Values from experiment

Q: What density has been measured for Ag (Fm-3m, fcc)?
A: 11 g/cm³.

Task: give the experimental result for PuSi2 (β).
Answer: density 9.2 g/cm³

Task: give the experimental result for UO2(NO3)2(H2O)6 (orthorhombic).
Answer: density 2.8 g/cm³

Task: give the experimental result for ScF3.
Answer: density 2.5 g/cm³

Task: give the experimental result for MgAlBO4 (sinhalite, specific gravity of mineral).
Answer: density 3.4 g/cm³

Task: give the experimental result for SrSO4 (celestine, printed as specific gravity).
Answer: density 4 g/cm³

Q: What density has been measured for TiB2 (ceramic, listed as bulk density)?
A: 4.5 g/cm³.

Task: give the experimental result for BaTiSi3O9 (298 K).
Answer: density 3.6 g/cm³

Q: What density has been measured for Zr (293 K)?
A: 6.5 g/cm³.

Q: What density has been measured for H6K3Al5(PO4)8(H2O)18 (taranakite)?
A: 2.1 g/cm³.

Q: What density has been measured for LiKSO4 (hexagonal)?
A: 2.4 g/cm³.

Task: give the experimental result for CePO4(H2O) (P6222, rhabdophane, calculated from X-ray cell).
Answer: density 4.7 g/cm³